composition & method & density [g/cm³] \\
\hline
Fe3(AsO4)2(OH)3(H2O)5 (P-43m, pharmacosiderite, natural crystal, Cornwall) & experiment & 2.797 \\
VN0.38 (powder, hexagonal β) & experiment & 5.987 \\
CaCu(AsO4)(OH) (conichalcite, calculated from measured cell) & experiment & 4.29 \\
PdSe (P42/m) & experiment & 7.8 \\
Mn4Al2(CO3)(OH)12(H2O)3 (P6322, charmarite-2H, X-ray density) & experiment & 2.5 \\
LaB6 (Pm-3m, D2_1 type) & experiment & 4.73 \\
Mg2SiO4 (Pnma, olivine, bulk density of crystal, 298 K) & experiment & 3.222 \\
Cu8S5 (geerite, X-ray density for ideal formula) & experiment & 5.61 \\
AgBr (298 K) & experiment & 6.48 \\
LiH (fcc) & experiment & 0.775 \\
SiO2 (amorphous, film, plasma deposited at 200 C) & experiment & 2.3 \\
K2SeO4 (298 K) & experiment & 3.07 \\
KLiMn2Si4O12 (C2/m, norrishite 1M, calculated from X-ray cell) & experiment & 3.21 \\
AgYSe2 (orthorhombic, AgErSe2 type) & experiment & 5.79 \\
Cu2(PO4)(OH) (libethenite) & experiment & 4 \\
Al2SiO5 (Pnnm, andalusite, specific gravity of mineral) & experiment & 3.2 \\
Gd4Si3S12 (monoclinic, calculated from X-ray cell) & experiment & 4.185 \\
ZnGa2Te4 & experiment & 5.674 \\
FeO(OH) (Cmcm, lepidocrocite, calculated from lattice constants) & experiment & 3.97 \\
Cu0.53Ni0.47 (wrought, nominal 55 wt% Cu, 298 K) & experiment & 8.88 \\
LiAlSi2O6 (C2, spodumene) & experiment & 3.18 \\
Mn(NH4)2(SO4)2(H2O)6 (Tutton salt) & experiment & 1.83 \\
ScAl2 & experiment & 3.017 \\
MgSiO3 (I41/a, garnet, from X-ray cell) & experiment & 3.513 \\